Laboratory data

- ZrH2 (298 K): formation enthalpy (experimental) -163 kJ/mol
- Ca2Mg5Si8O22(OH)2 (tremolite, 298.15 K): formation enthalpy (experimental) -12320 kJ/mol
- ScCl3 (CrCl3 type): formation enthalpy (experimental) -925.7 kJ/mol
- CaI2 (hexagonal, 298 K): formation enthalpy (experimental) -533 kJ/mol
- HgTe (cubic, 298 K): formation enthalpy (experimental) -32.2 kJ/mol
- WI2: formation enthalpy (experimental) -4.1 kJ/mol
- Co2P (Pnma, C23 type, 298 K): formation enthalpy (experimental) -196 kJ/mol
- VO2 (monoclinic, 298 K): formation enthalpy (experimental) -718 kJ/mol
- MgCu2 (cubic, 298 K): formation enthalpy (experimental) -35.1 kJ/mol
- Mg3Si2O5(OH)4 (clinochrysotile): formation enthalpy (experimental) -4361.4 kJ/mol
- MgH2 (P42/mnm, rutile): formation enthalpy (experimental) -75 kJ/mol
- Rb2O4 (298 K): formation enthalpy (experimental) -528.37 kJ/mol